Reported measurements

Researchers measured Ni(OH)2 (β, 2p1/2, flakes coated with amorphous VOx, for Ni) and found that its core-level binding energy is 873.18 eV. When Si3N4 (Si 2p, surface-oxidised sample, for Si) is measured, the core-level binding energy is 102 eV. Researchers measured Xe (solid, M4 (3d3/2), frozen solid, for Xe) and found that its core-level binding energy is 684 eV. Researchers measured Mn2Bi2Te5 (4f5/2, for Bi) and found that its core-level binding energy is 163.02 eV. When Zn3P2 (Zn 3s, C 1s reference 285 eV, for Zn) is measured, the core-level binding energy is 140.1 eV. When TiO2 (I41/amd, anatase, Ti 2p3/2, for Ti) is measured, the core-level binding energy is 459 eV. Researchers measured BiOCl (powder, Bi 4f5/2, Bi3+ component, microplates, for Bi) and found that its core-level binding energy is 165.4 eV. Researchers measured Al (2s, for Al) and found that its core-level binding energy is 118.2 eV. When Ga (2s, for Ga) is measured, the core-level binding energy is 1298 eV. Researchers measured In(IO3)3 (In 4d, ionization energy corrected for charging, for In) and found that its core-level binding energy is 24.1 eV. Researchers measured PbSO4 (2p, for S) and found that its core-level binding energy is 168.8 eV. When YH2.1 (3d5/2, for Y) is measured, the core-level binding energy is 156.2 eV. Researchers measured K2HfF6 (4f, ionization energy from vacuum level, lower-energy peak, for Hf) and found that its core-level binding energy is 26 eV. Researchers measured Ni0.406Ir0.594 (4f7/2, relative to Fermi level, for Ir) and found that its core-level binding energy is 60.45 eV. When Gd2O3 (4s, for Gd) is measured, the core-level binding energy is 376 eV. When Ti3SiC2 (for Si) is measured, the core-level binding energy is 99.5 eV.